Experimental results

composition & method & effective paramagnetic moment [μB] \\
\hline
Dy (for Dy) & experiment & 10.67 \\
K2RuCl5(H2O) (for Ru, 90 K) & experiment & 1.9 \\